{"formula": "Si3N4 (P31c, α)", "source": "measured", "unit cell": "a = 7.75 Å, c = 5.618 Å"}
{"formula": "Zn3In2S6 (In2Zn3S6 type, hexagonal (hP11))", "source": "measured", "unit cell": "a = 3.85 Å, c = 18.5 Å"}
{"formula": "SiO2 (R-3m, deca-dodecasil 3R, clathrasil framework containing guest molecules)", "source": "measured", "unit cell": "a = 13.86 Å, c = 40.89 Å"}
{"formula": "ZnO (P63mc, film, wurtzite, doped with about 2.7 at.% Tb, sputtered, annealed at 800 C in Ar)", "source": "measured", "unit cell": "a = 3.25 Å"}